Measured properties

CoFe2O4 (Fd-3m, inverse spinel) | measured | Curie temperature 496 °C
Mn0.51Sb0.49 (P63/mmc, NiAs type) | measured | Curie temperature 314 °C
Fe14Pr2B (polycrystal, tetragonal Fe14R2B, main phase in crystallized melt-spun Fe77R15B8 ribbon) | measured | Curie temperature 296 °C
Mg1.45Fe1.1Sn0.45O4 (Fd-3m, spinel, slowly cooled) | measured | Curie temperature -125 °C
Mg1.3Fe1.4Ti0.3O4 (Fd-3m, polycrystal, spinel, slowly cooled from 1200 C) | measured | Curie temperature 134 °C
Fe0.7Co0.3 (bcc) | measured | Curie temperature 1000 °C
Fe (α, bcc) | measured | Curie temperature 780 °C
PtCo (approximate) | measured | Curie temperature 530 °C
MnFe2O4 (jacobsite) | measured | Curie temperature 300 °C
MgGa0.6Fe1.4O4 (Fd-3m, polycrystal, spinel, slowly cooled) | measured | Curie temperature 148 °C
Ni (purity above 98%) | measured | Curie temperature 360 °C
Co0.5Fe0.5 (approximate composition, typical value) | measured | Curie temperature 960 °C
Y1.2Gd1.8Fe5O12 (Ia-3d, garnet) | measured | Curie temperature 290 °C
CaFe12O19 (P63/mmc, M-type hexagonal ferrite (magnetoplumbite)) | measured | Curie temperature 445 °C
NiFe1.5Sc0.5O4 | measured | Curie temperature 450 °C
Fe3O4 (magnetite) | measured | Curie temperature 589 °C